Experimental results

Experiment gives H2S (molecular, molecular dissociation) a transition pressure of 44 GPa.
Experiment gives Ga (Ga-V (hR18), to Ga-III (tI2-In type); lower stability limit of new phase, 298 K) a transition pressure of 14 GPa.
Experiments find that ZnO (P63mc, wurtzite, to rocksalt, approximate value) has a transition pressure of 10 GPa.
Experiment gives InAs (F-43m, zincblende, to rock-salt, on loading) a transition pressure of 6.9 GPa.
Experiment gives ZnSe (F-43m, zincblende, to rocksalt structure, approximate) a transition pressure of 13 GPa.
Experiments find that CdGeAs2 (I-42d, chalcopyrite, onset on compression, to metallic high-pressure phase, structure not stated; p-type, 298 K) has a transition pressure of 5.3 GPa.
Experiments find that NH4HSO4 (between phases IV and V, 460.3 K) has a transition pressure of 0.78 GPa.